As measured, Fe2Hf (mixture of C14 and C15) is found to have a Curie temperature of 591 K. As measured, Fe3C is found to have a Curie temperature of 487 K.